Laboratory data

Sm was studied experimentally, and its density equals 7.45 g/cm³. As measured, Se (α) is found to have a density of 4.5 g/cm³. Ho was studied experimentally, and its density equals 8.793 g/cm³. As measured, Co0.04Fe2.96O4 is found to have a density of 5.19 g/cm³.